compound & method & effective paramagnetic moment [μB] \\
\hline
MoOCl3 (for Mo, 298 K) & experiment & 1.62 \\
HoH3.06 (hexagonal, hcp Ho sublattice, for Ho) & experiment & 10.1 \\
MgGaMnO4 (for Mn) & experiment & 4.29 \\
Os(NH3)6I3 (for Os, 298 K) & experiment & 2.2 \\
DyS (apparent moment at ordinary temperatures, for Dy) & experiment & 10.4 \\
La2NiO4 (Curie-Weiss region below 100 K, for Ni) & experiment & 1.8 \\
TaF3 (for Ta, 293 K) & experiment & 1.4 \\
U2N3 (α, for U, 96 to 300 K) & experiment & 1.92 \\
LaAlO3 (perovskite, dilute Cr on Al site, extrapolated to zero Cr content, for Cr) & experiment & 4 \\
Gd2Al (Curie-Weiss fit above 295 K, 40 kOe, for Gd) & experiment & 8.3 \\
(NH4)3Mo(SCN)6(H2O)4 (approximate, common value for three compounds, for Mo) & experiment & 3.7 \\
CrSb (hexagonal, for Cr) & experiment & 4.92 \\
UPt2Si2 (P4/nmm, CaBe2Ge2 type, for U, along c) & experiment & 2.87 \\
SmBr2 (n_eff from susceptibility at 300 K, for Sm, 300 K) & experiment & 3.6 \\
K2CuF4 (from Curie-Weiss law, for Cu) & experiment & 1.96 \\
K2MnF5(H2O) (P21/m, for Mn, 293 K) & experiment & 3.32 \\
CePt2In7 (I4/mmm, Curie-Weiss fit above 150 K, for Ce) & experiment & 2.93 \\
FeSi (P213, for Fe) & experiment & 2.55 \\
YbNi2B2C (Curie-Weiss fit above 150 K, for Yb, in the basal plane) & experiment & 4.85 \\
Ba2PrBi0.8Sb0.2O6 (polycrystal, Curie-Weiss fit above 200 K, 1 T, for Pr) & experiment & 3.12 \\
K2UF6 (fit above 198 K, for U) & experiment & 3.45 \\
Co0.0450Mg0.9550O (powder, rock-salt, high-surface-area powder outgassed at 800 C, temperature-independent term subtracted, for Co, 77 to 373 K) & experiment & 5.42 \\
LaSrFe0.4Ni0.6O4 (powder, K2NiF4 type, average over Fe and Ni, fit above 300 K) & experiment & 4.82 \\
YMnO3 (powder, hexagonal, Curie-Weiss fit above 475 K, crushed single crystals, for Mn) & experiment & 5 \\